Experimental results

formula	Néel temperature (lab-measured) [K]
Pr0.15Sr0.85MnO3 (ceramic, perovskite, C-type AFM, coupled to cubic-tetragonal transition)	260
Mn2P2O7	14
Bi0.3Ca1.7MnO4 (I4/mmm, K2NiF4 type)	115
GdFeO3 (Gd ordering, for Gd)	2.5